Laboratory data

## MgGa0.4Fe1.6O4 (Fd-3m, polycrystal, spinel, slowly cooled)
Measured results
unit cell: a = 8.325 Å

## CaB2Si2O8 (danburite)
Measured results
unit cell: a = 8.01 Å, b = 8.75 Å, c = 7.71 Å

## Mo2B5 (hexagonal)
Measured results
unit cell: a = 3.01 Å

## Ca7.97Mg9.47Fe0.56P12O48 (stanfieldite, 298 K)
Measured results
unit cell: a = 22.797 Å, b = 9.983 Å, c = 17.052 Å

## SrRuO3 (GdFeO3 type, Pbnm setting)
Measured results
unit cell: a = 5.575 Å, b = 5.54 Å, c = 7.855 Å

## Cu3AsS4 (luzonite)
Measured results
unit cell: a = 5.289 Å, c = 10.44 Å

## Na3AlH6 (Fm-3m, β, high-temperature phase)
Measured results
unit cell: a = 7.755 Å

## Pd2MnSb (Fm-3m, L2_1)
Measured results
unit cell: a = 6.424 Å

## KH2AsO4 (tetragonal, at the ferroelectric transition, 95 K)
Measured results
unit cell: a = 7.603 Å, c = 7.101 Å

## (NH4)(UO2)(SeO3)(HSeO3) (P21/n setting)
Measured results
unit cell: a = 8.348 Å, b = 10.326 Å, c = 9.929 Å

## Y2FeBe2Si2O10 (gadolinite-(Y), natural sample)
Measured results
unit cell: a = 10 Å, b = 7.565 Å, c = 4.768 Å

## HfTe5 (orthorhombic, 298 K)
Measured results
unit cell: a = 3.974 Å, b = 14.49 Å, c = 13.73 Å

## PrGa2 (P6/mmm, C32)
Measured results
unit cell: a = 4.282 Å, c = 4.29 Å

## Ni2Ge (P63/mmc, NiAs type, composition may deviate from nominal)
Measured results
unit cell: a = 3.95 Å, c = 5.04 Å

## AlPd (Pm-3m, CsCl type, high-temperature modification)
Measured results
unit cell: a = 3.043 Å

## NaF (Fm-3m, NaCl structure, 293 K)
Measured results
unit cell: a = 4.633 Å